By experiment, one obtains for SrSO4 (celestite, mean over SO4 tetrahedron, for S-O) a bond length of 1.474 Å.